In the laboratory, P (yellow (white) P4) shows a melting point of 44 °C.

According to lab measurements, Nd2Ni3(NO3)12(H2O)24 has a melting point of 105.6 °C.

According to lab measurements, CuGaSiSe4 (tetragonal) has a melting point of 954 °C.

According to lab measurements, Cs (bcc) has a melting point of 28.44 °C.

In the laboratory, Fe (δ, bcc) shows a melting point of 1535 °C.

According to lab measurements, KF(H2O)2 has a melting point of 42 °C.

In the laboratory, H2 (solid) shows a melting point of -259 °C.

According to lab measurements, NbF5 (monoclinic) has a melting point of 80 °C.